Measured properties

formula & method & elastic constant C44 [GPa] \\
\hline
CsI (Pm-3m, CsCl type, 298 K) & experiment & 6.3 \\
ScAlO3 (orthorhombic perovskite, orthorhombic axes, Pbnm setting) & experiment & 179 \\
RbBr (Fm-3m, NaCl type, adiabatic, 298 K) & experiment & 3.84 \\
Ge (Fd-3m, diamond, 300 K) & experiment & 67.04 \\
RbMnF3 (300 K) & experiment & 31.93 \\
Pu (fcc) & experiment & 34 \\
RbBr (Fm-3m, NaCl structure, adiabatic, 298 K) & experiment & 3.8 \\
Al72Pd19.5Mn8.5 (quasicrystal) & experiment & 72.5 \\